Experimental results

Ge (maximum, for Ga) by measurement -> solid solubility 5e+20 per cm³
Si (for B, 1573 K) by measurement -> solid solubility 5.4e+20 per cm³
Si (electrically active limit, from carrier concentration, for As, 1173 K) by measurement -> solid solubility 2.8e+20 per cm³
SiO2 (amorphous, film, equilibrium with oxidising gas, for H2O, 1373 K) by measurement -> solid solubility 3e+19 per cm³
Si (for B, 1073 K) by measurement -> solid solubility 2e+19 per cm³
SiC (maximum, doped during sublimation growth, for Sc) by measurement -> solid solubility 3.2e+17 per cm³
SiC (maximum, doped during sublimation growth, for Ga) by measurement -> solid solubility 1.8e+19 per cm³
SiC (P63mc, 6H, at above 2500 C, for Sn) by measurement -> solid solubility 1e+16 per cm³
GaAs (maximum, for Cu, 1373 K) by measurement -> solid solubility 7e+18 per cm³
Si (some tabulated values extrapolated from lower temperatures, for Mn, 1473 K) by measurement -> solid solubility 2e+16 per cm³
Si (at the melting point, approximate, for N, 1693 K) by measurement -> solid solubility 5e+15 per cm³
Si (maximum, total including precipitated Ni, for Ni) by measurement -> solid solubility 7e+17 per cm³
Si (interstitial, electrically active Mg in implanted and annealed layer, for Mg, 773 K) by measurement -> solid solubility 1e+18 per cm³
Si (maximum, equilibrium, for B) by measurement -> solid solubility 6e+20 per cm³
InAs (codoped, Zn/S = 1:3, total Zn + S, for Zn + S, 973 K) by measurement -> solid solubility 3.2e+20 per cm³
Si (maximum, total K content, disputed for possible surface contamination, for K, 1373 K) by measurement -> solid solubility 7e+18 per cm³
Si (at the melting point of Si, for N) by measurement -> solid solubility 4.5e+15 per cm³
Si (for Cu, 1573 K) by measurement -> solid solubility 1.5e+18 per cm³
Si (maximum, for N) by measurement -> solid solubility 5e+15 per cm³
Si (intrinsic Si, equilibrium with liquid phase, for Au, 1323 K) by measurement -> solid solubility 2.7e+16 per cm³
Si (at the melting point of Si, for C) by measurement -> solid solubility 3.5e+17 per cm³
Ge (maximum, for Al, 973 K) by measurement -> solid solubility 4.3e+20 per cm³
CdTe (stoichiometry not fixed, for Cu, 433 K) by measurement -> solid solubility 5e+16 per cm³
Si (for B, 1273 K) by measurement -> solid solubility 1e+20 per cm³
InP (for Co, 1223 K) by measurement -> solid solubility 1.2e+17 per cm³
SiC (solubility limit, for Ga) by measurement -> solid solubility 2.8e+18 per cm³
Si (maximum, for Mo) by measurement -> solid solubility 2e+14 per cm³
Ge (for Sb, 1073 K) by measurement -> solid solubility 1e+19 per cm³